Laboratory data

## YC2
Measured results
Seebeck coefficient: -0.8 μV/K